composition, source, piezoelectric coefficient d33 [pC/N]
"BaTiO3 (ceramic, poled, derived from measured e and cE)", experimental, 190.4
"Pb0.6Ba0.4Nb2O6 (ceramic, tungsten bronze, poled ceramic)", experimental, 220
"Na0.5K0.5NbO3 (ceramic, perovskite, sintered with 5 mol% LiF)", experimental, 138
Pb(Mg0.2333Nb0.4667Ti0.3)O3 (film), experimental, 160
K0.40Na0.60NbO3 (normal crystal without internal stress), experimental, 165
"BaTiO3 (tetragonal, engineered neutral domains, domain size 15 um, along [111], 298 K)", experimental, 274
"SbSI (approximate, 273 K)", experimental, 1300
"((K0.5Na0.5)0.95Li0.05Sb0.05Nb0.95O3)0.995(SmAlO3)0.005 (ceramic, tetragonal perovskite)", experimental, 226
"PbNb2O6 (ceramic, orthorhombic K-tungsten bronze, poled ceramic)", experimental, 85
"(K0.5Na0.5NbO3)0.995(CaTiO3)0.005 (ceramic, 97.8% dense)", experimental, 116
Ba2NaNb5O15 (293 K), experimental, 34
"K0.455Na0.455Li0.05Ag0.04Nb0.95Ta0.05O3 (ceramic, perovskite, poled ceramic, 298 K)", experimental, 200